As measured, Mg2SiO4 (buffer not determined, for Mg, along [001], 1573 to 1673 K) is found to have a diffusion prefactor D0 of 1540 cm²/s.

V (for Fe, 1823 to 2088 K) was studied experimentally, and its diffusion prefactor D0 equals 31.7 cm²/s.